Rb2Si2O5 (298 K) by measurement -> formation enthalpy -589.3 kcal/mol
MgSO4 (291 K) by measurement -> formation enthalpy -304.95 kcal/mol
Cu(IO3)2(H2O) (298 K) by measurement -> formation enthalpy -165.4 kcal/mol
ZrCl4 (298 K) by measurement -> formation enthalpy -230 kcal/mol